Reported measurements

## C (Fd-3m, diamond, 293 K)
Experimental results
Grüneisen parameter: 1.1

## Ag (Fm-3m, fcc, from thermal expansion, bulk modulus and heat capacity)
Experimental results
Grüneisen parameter: 2.34

## Se
Experimental results
Grüneisen parameter: 0.67

## Sb (298 K)
Experimental results
Grüneisen parameter: 0.84

## ZnS (298 K)
Experimental results
Grüneisen parameter: 0.63

## RbI (Fm-3m, rock salt, 298 K)
Experimental results
Grüneisen parameter: 1.511

## Ti2O3 (R-3c, α-Al2O3 type (trigonal), from Hill average bulk modulus, 300 K)
Experimental results
Grüneisen parameter: 1.132

## Au (Fm-3m, fcc, from thermal expansion, bulk modulus and heat capacity)
Experimental results
Grüneisen parameter: 2.9

## MgAl2O4 (thermodynamic gamma)
Experimental results
Grüneisen parameter: 1.4

## LiF (Fm-3m, rock salt, from expansion, bulk modulus and heat capacity, 298 K)
Experimental results
Grüneisen parameter: 1.603

## Ag (derived from tabulated expansion, bulk modulus, density and specific heat)
Experimental results
Grüneisen parameter: 2.355

## Al (293 K)
Experimental results
Grüneisen parameter: 2.17

## MgO (periclase)
Experimental results
Grüneisen parameter: 1.32

## Al (373 K)
Experimental results
Grüneisen parameter: 2.4

## MgAl2O4 (Fd-3m, spinel, natural, 999 K)
Experimental results
Grüneisen parameter: 1.28

## SiO2 (α-quartz, 298 K)
Experimental results
Grüneisen parameter: 0.69